Values from experiment

composition & method & Frenkel pair formation energy [eV] \\
\hline
SrF2 (for F) & experiment & 2.5 \\